Laboratory data

Researchers measured MgCl2(H2O)6 (bischofite) and found that its density is 1.604 g/cm³.
When RbI (300 K) is measured, the density is 3.549 g/cm³.
Researchers measured Sm2S3 and found that its density is 5.72 g/cm³.
When Mo3Be is measured, the density is 8.425 g/cm³.
When Na (listed as specific gravity) is measured, the density is 0.97 g/cm³.
Researchers measured CoBr2(H2O)6 and found that its density is 2.5 g/cm³.
When NH4Cl (cubic, 290 K) is measured, the density is 1.5279 g/cm³.
When Mg (hexagonal) is measured, the density is 1.779 g/cm³.
Researchers measured MnO(OH) (manganite) and found that its density is 4.35 g/cm³.
When Ni (solid at melting point, 1728 K) is measured, the density is 8.31 g/cm³.
Researchers measured LaMg2Ni9 and found that its density is 7.11 g/cm³.
Researchers measured (NH4)2SO4 (mascagnite) and found that its density is 1.76 g/cm³.
Researchers measured InAs (solid at its melting point) and found that its density is 5.5 g/cm³.
When PbZn(VO4)(OH) (descloizite, from specific gravity) is measured, the density is 6.2 g/cm³.
When SrCuO2 (Cmcm, X-ray density) is measured, the density is 5.32 g/cm³.
Researchers measured RbZn4Ga5S12 (hexagonal, X-ray density) and found that its density is 3.785 g/cm³.
When NaPO3 (P21/c, Kurrol's salt, monoclinic) is measured, the density is 2.54 g/cm³.
Researchers measured ZnS (blende, granular) and found that its density is 4.04 g/cm³.
Researchers measured Al2Si2O5(OH)4 (halloysite) and found that its density is 2.62 g/cm³.
When KNO3 is measured, the density is 2.105 g/cm³.
When PbSiO3 (Pc, alamosite) is measured, the density is 6.49 g/cm³.
When MnO (350 K) is measured, the density is 5.369 g/cm³.
When BaMnO3 (P63mc, α, BaNiO3 type) is measured, the density is 6.06 g/cm³.
Researchers measured Sr(PO3)2 (amorphous, melt-quenched glass) and found that its density is 3.15 g/cm³.